BiNa is a metallic conductor, and has no band gap.

Sodium iridate possesses a band gap of 0.42 eV.